Reported measurements

Li2O2 (hexagonal) was studied experimentally, and its unit cell equals c = 7.71 Å.
SiP2 (SiP2(r'), related to GeAs2 type, cell with doubled b axis) was studied experimentally, and its unit cell equals a = 13.64 Å, b = 20.06 Å, c = 3.51 Å.